Experimental results

- TiB2 (hexagonal): thermal conductivity (measured) 80 W/(m K)
- ThB4 (approximate value, 1003 K): thermal conductivity (measured) 28 W/(m K)
- VSi2 (hexagonal): thermal conductivity (measured) 25 W/(m K)
- YAlO3 (along c, 152 K): thermal conductivity (measured) 35 W/(m K)
- BeO (ceramic, sintered, 3-7% porosity, 1273 K): thermal conductivity (measured) 19 W/(m K)
- CuFeS2 (polycrystal, chalcopyrite, 298 K): thermal conductivity (measured) 8.2 W/(m K)
- Bi2S3 (polycrystal, 3.5e+19 carriers per cm³, n-type, doped with 1.0 mol% PbBr2, 298 K): thermal conductivity (measured) 0.87 W/(m K)
- Cu (polycrystal, wrought, oxygen-free, 99.95% purity): thermal conductivity (measured) 397 W/(m K)
- Cr3C2 (ceramic, pressed and sintered, 293 K): thermal conductivity (measured) 13 W/(m K)
- LiCoO2 (film, battery cathode, in situ, fully lithiated): thermal conductivity (measured) 5.4 W/(m K)
- H2O (ice, 253 K): thermal conductivity (measured) 2.3 W/(m K)
- Yb (300 K): thermal conductivity (measured) 35 W/(m K)
- ZrS2: thermal conductivity (measured) 2.2 W/(m K)
- Re (polycrystal, 600 K): thermal conductivity (measured) 44 W/(m K)
- Zn (0.2% impurities, 673 K): thermal conductivity (measured) 94 W/(m K)
- SiC (ceramic, density 2.9 g/cm3, not fully dense): thermal conductivity (measured) 81 W/(m K)
- Co (polycrystal, 200 K): thermal conductivity (measured) 122 W/(m K)
- Er (in the basal plane, 200 K): thermal conductivity (measured) 13 W/(m K)
- Cu (293 K): thermal conductivity (measured) 403 W/(m K)
- Bi0.5Sb1.5Te3 (total, nanostructured bulk, 473 K): thermal conductivity (measured) 1.1 W/(m K)
- Fe2SiO4 (Pnma, fayalite): thermal conductivity (measured) 3.2 W/(m K)
- Cu (oxygen-free copper): thermal conductivity (measured) 401 W/(m K)
- BiCuSeO (local value of matrix phase in spark-plasma-sintered composite with 0.4 wt% reduced graphene oxide): thermal conductivity (measured) 1.2 W/(m K)
- LaB6 (simple cubic, CsCl-type): thermal conductivity (measured) 48 W/(m K)